Measurements on Al2O3 (R-3c, ruby, lightly Cr-doped) yield a unit cell of a = 4.759 Å, c = 12.989 Å.
Measurements on Mn27Si47 (P-4n2, 298 K) yield a unit cell of a = 5.53 Å.
By experiment, one obtains for NH4Br (Pm-3m, CsCl type, below 411 K) a unit cell of a = 4.06 Å.
By experiment, one obtains for Pb2O(SeO4) (lanarkite type) a unit cell of a = 13.94 Å, b = 5.78 Å, c = 7.25 Å.
Measurements on Al72.5Ni13.5Co14 (decagonal quasicrystal, S1 superstructure, rounded period along tenfold axis, along c) yield a unit cell of c = 8 Å.
By experiment, one obtains for NpSn3 (Pm-3m, AuCu3 type) a unit cell of a = 4.627 Å.
Measurements on Na3HP2O7(H2O)9 yield a unit cell of a = 8.6 Å, b = 31.46 Å, c = 6.12 Å.
Measurements on Fe1.068Te (low-temperature distorted phase, 5 K) yield a unit cell of a = 3.834 Å, b = 3.784 Å, c = 6.257 Å.